What is the energy gap of Y3Pt4Ge13? It has none, as it is a metal.

What is the energy gap of CsZnYSe3? It is 2.41 eV.